According to lab measurements, NbO2 (low-temperature phase (distorted rutile), elastic) has a Debye temperature of 596 K.